YBO3 (P63/m, hexagonal) by measurement -> unit cell a = 3.78 Å, c = 8.81 Å
Er2S3 (δ, monoclinic) by measurement -> unit cell a = 10.07 Å, b = 4 Å, c = 17.33 Å
Ta4N5 (I4/m, tetragonal) by measurement -> unit cell a = 6.84 Å, c = 4.24 Å
Fe2NiP (I-4, rhabdite, Ni3P type, natural meteorite crystal) by measurement -> unit cell a = 9.04 Å, c = 4.46 Å
Bi2.2Sr2Ca0.8Cu2O8 (orthorhombic, oxygen content 8+delta) by measurement -> unit cell a = 5.41 Å, b = 5.42 Å, c = 30.89 Å
Rb2Ag2GeS4 (monoclinic) by measurement -> unit cell a = 7.48 Å
CuYSe2 (P-3, trigonal) by measurement -> unit cell a = 4.07 Å, c = 6.45 Å
GeI2 (P-3m1, CdI2 type) by measurement -> unit cell a = 4.25 Å
Mn (I-43m, α, A12, 298 K) by measurement -> unit cell a = 8.91 Å
Bi2BaTa2O9 (I4/mmm, Aurivillius, tetragonal) by measurement -> unit cell a = 3.94 Å, c = 25.57 Å
PbTeO3 (tetragonal) by measurement -> unit cell a = 5.32 Å
ScNi4In (F-43m, MgCu4Sn type) by measurement -> unit cell a = 6.87 Å
Au4Al (cubic) by measurement -> unit cell a = 6.92 Å
PbPd3 (Pm-3m, L1_2 (AuCu3 type)) by measurement -> unit cell a = 4.01 Å
CaGeO3 (orthorhombic perovskite) by measurement -> unit cell a = 5.26 Å, b = 5.27 Å, c = 7.45 Å
PbLu2Se4 (CaFe2O4 type) by measurement -> unit cell b = 14.59 Å, c = 4.07 Å
Rb2ReI6 (Fm-3m, K2PtCl6 type) by measurement -> unit cell a = 11.32 Å
Nb0.05V0.5Ti0.45 (Im-3m, β (bcc)) by measurement -> unit cell a = 3.15 Å
Nb0.6Ir0.4 (P42/mnm, σ-phase) by measurement -> unit cell a = 9.84 Å, c = 5.04 Å
MgSe (Fm-3m, rock salt) by measurement -> unit cell a = 5.46 Å
FeLiPO4 (olivine type, Pbnm setting) by measurement -> unit cell a = 4.67 Å, b = 10.34 Å, c = 6 Å
Dy2O2SO4 (powder, orthorhombic) by measurement -> unit cell b = 4.02 Å
Cu4Hg3 (cubic) by measurement -> unit cell a = 9.42 Å
Ba4Ti1.81Pt1.19O10 (orthorhombic) by measurement -> unit cell a = 5.78 Å, b = 13.37 Å, c = 13.13 Å
MnS (P63mc, γ, wurtzite, 298 K) by measurement -> unit cell c = 6.45 Å
KNbO3 by measurement -> unit cell a = 5.7 Å, b = 3.97 Å, c = 5.72 Å
CrMoN2 (hexagonal) by measurement -> unit cell a = 2.84 Å, c = 4.57 Å
TiBP2O7(OH)3 (tetragonal) by measurement -> unit cell a = 6.31 Å, c = 16.45 Å
LiCd (Fd-3m, NaTl type) by measurement -> unit cell a = 6.69 Å
PbUF6 (LaF3 type) by measurement -> unit cell a = 4.17 Å, c = 7.34 Å
CrB2 (hexagonal) by measurement -> unit cell a = 2.97 Å, c = 3.07 Å
AlFeO3 by measurement -> unit cell a = 8.6 Å, b = 9.25 Å, c = 4.97 Å